Experimental results

HfO2 (monoclinic, highest Raman-active mode) by measurement -> highest zone-centre phonon 774 cm⁻¹
FeNbO4 (P2/c, monoclinic, Ag, highest Raman-active mode) by measurement -> highest zone-centre phonon 818 cm⁻¹
KTaO3 (Pm-3m, cubic perovskite, LO mode) by measurement -> highest zone-centre phonon 833 cm⁻¹
KMnF3 (Pm-3m, cubic perovskite, LO mode, Mn-F stretching, 298 K) by measurement -> highest zone-centre phonon 500 cm⁻¹
BaF2 (Fm-3m, fluorite, LO mode) by measurement -> highest zone-centre phonon 326 cm⁻¹
GaN (P63mc, wurtzite, E1(LO), 300 K) by measurement -> highest zone-centre phonon 741 cm⁻¹
Sn (I41/amd, β-Sn, Γ5 mode) by measurement -> highest zone-centre phonon 132.5 cm⁻¹
Si by measurement -> highest zone-centre phonon 520 cm⁻¹